Reported measurements

composition	shear modulus (experimental) [GPa]
Cr (polycrystal, 293 K)	115.2
Pr2Fe14B (polycrystal, isotropic, hot-pressed melt-spun material, 300 K)	58.4
Tl (P63/mmc, α-Tl, hcp)	2.67
Au (Fm-3m, (111) face, fcc, single-crystal shear modulus for slip in the {111} plane, not polycrystal average)	23.7
LiF (geometric mean [C44(C11-C12)/2]^1/2 from single-crystal stiffnesses)	45.8
W (average of experimental values, 298 K)	152.12
Mg (P63/mmc, hcp)	16.7
Ir (polycrystal, 298 K)	209
Ti (polycrystal, 298 K)	39.2
Al (Fm-3m, α-Al, fcc)	27.8
Cu0.706Zn0.294 (polycrystal, 70-30 brass, nominal composition)	41.4
Cu (99.9% purity, 293 K)	48.3
CaTiO3 (perovskite, isotropic aggregate)	104
B4C (ceramic, dense single-phase, 298 K)	190
Ag (along [111])	19.319
Pd (1073 K)	36.3
Zr2.86(N0.88O0.12)4 (I-43d, cubic Th3P4 type, derived from reduced modulus and bulk modulus)	96
Al0.1CoCrFeNi (polycrystal, fcc, cold-rolled 50%, textured, along transverse direction)	67.93
Au (Fm-3m, fcc)	28.3
Mg2SiO4 (forsterite)	81
BaSO4 (Pnma, barite)	22
H2O (P63/mmc, ice Ih, 257 K)	3.5
TiO2 (polycrystal, 298 K)	113
SrCO3 (Pnma, strontianite (aragonite type), aggregate from single-crystal stiffnesses, 298 K)	32